Reported measurements

In the laboratory, Al2O3 (resolved on {0001}<11-20>, 1/(4 S1313) from elastic compliances, along [11-20], 298 K) shows a shear modulus of 147 GPa.

In the laboratory, Al6Si2O13 (ceramic, mullite, void-free value, corrected for porosity) shows a shear modulus of 90 GPa.

According to lab measurements, HfC (polycrystal, C/Hf 0.967, adjusted to zero porosity, 298 K) has a shear modulus of 193 GPa.

According to lab measurements, TiN has a shear modulus of 160 GPa.